When Pd is measured, the work function is 5.2 eV.

When La (thermal work function) is measured, the work function is 3.3 eV.

Researchers measured Hf (thermal work function) and found that its work function is 3.53 eV.

When W ((211) face) is measured, the work function is 4.9 eV.

Researchers measured Ti and found that its work function is 4.31 eV.

Researchers measured Si (Fd-3m, diamond) and found that its work function is 4.52 eV.

Researchers measured V (bcc) and found that its work function is 4.3 eV.

When Nb is measured, the work function is 4 eV.